Ni (293 K) | experimental | thermal conductivity 94 W/(m K)
Be | experimental | thermal conductivity 194 W/(m K)